Reported measurements

Measurements on Na2Mo3O10 yield a melting point of 540 °C.
Measurements on HfO2 yield a melting point of 2770 °C.
Measurements on EuS (approximate) yield a melting point of 2400 °C.
By experiment, one obtains for YN (Fm-3m, NaCl type) a melting point of 2570 °C.
Measurements on RbPb2Cl5 yield a melting point of 423 °C.
Measurements on GeS2 (listed as liquidus temperature) yield a melting point of 820 °C.
By experiment, one obtains for SiO2 (cristobalite, approximate) a melting point of 1740 °C.
By experiment, one obtains for PbO (massicot) a melting point of 886 °C.
By experiment, one obtains for Sc2(SO4)3 (approximate, decomposition likely) a melting point of 990 °C.
Measurements on PSBr3 (Pa-3) yield a melting point of 38 °C.
Measurements on LiPb yield a melting point of 482 °C.
Measurements on SF2O2 (triple point) yield a melting point of -135.8 °C.
By experiment, one obtains for K3BeF5 a melting point of 720 °C.
By experiment, one obtains for S2Cl2 a melting point of -82 °C.
Measurements on Nd2S3 (γ) yield a melting point of 2200 °C.
Measurements on RbMnCl3 (congruent) yield a melting point of 571 °C.
Measurements on Al2O3 (R-3c, sapphire, approximate) yield a melting point of 2030 °C.
Measurements on CoTe yield a melting point of 968 °C.
By experiment, one obtains for Pd13Be12 a melting point of 1450 °C.
Measurements on MgCl2 yield a melting point of 715 °C.
Measurements on ZrB12 (cubic) yield a melting point of 2250 °C.
Measurements on K2WO4 yield a melting point of 921 °C.
Measurements on K2Mg2(SO4)3 (langbeinite) yield a melting point of 927 °C.
By experiment, one obtains for S (orthorhombic, rapidly heated) a melting point of 112.8 °C.